Measured properties

Researchers measured Na3Bi (P63/mmc, Na3As type) and found that its melting point is 840 °C.
Researchers measured Cd2Nb2O7 (approximate) and found that its melting point is 1410 °C.
Researchers measured Cl (solid) and found that its melting point is -105 °C.
When CaC2 is measured, the melting point is 2300 °C.
Researchers measured Mo2C and found that its melting point is 2500 °C.
When Th3Al2 (congruent) is measured, the melting point is 1301 °C.
Researchers measured Mn (δ) and found that its melting point is 1244 °C.
When Th2S3 is measured, the melting point is 1847 °C.
Researchers measured Tl2Ge2S5 and found that its melting point is 596 °C.
When B4H10 is measured, the melting point is -119.5 °C.
Researchers measured KSr2Br5 and found that its melting point is 576 °C.
When V is measured, the melting point is 1910 °C.